Measured properties

Q: What unit cell has been measured for Ba2NaNb5O15 (orthorhombic, true doubled cell, 298 K)?
A: c = 7.99 Å.

Q: What unit cell has been measured for Zn2(NH3)2(NH2)3Cl (298 K)?
A: a = 5.771 Å, b = 10.236 Å, c = 6.546 Å.

Q: What unit cell has been measured for PbBi2Ta2O9 (tetragonal)?
A: c = 25.4 Å.

Q: What unit cell has been measured for ErSi2 (P6/mmm, AlB2 type)?
A: a = 3.79 Å, c = 4.085 Å.

Task: give the experimental result for Ni0.498Al0.502 (cubic, 298 K).
Answer: unit cell a = 2.887 Å

Task: give the experimental result for Cu2Hg2SF6 (polycrystal, cubic, 107 K).
Answer: unit cell a = 10.694 Å

Task: give the experimental result for LiAl (Fd-3m, NaTl type, measured at 300 K, corrected to 10 K for thermal expansion, 10 K).
Answer: unit cell a = 6.33 Å

Task: give the experimental result for Ge4Ni7 (low-temperature, mC44).
Answer: unit cell a = 10.13 Å, b = 7.8 Å, c = 6.83 Å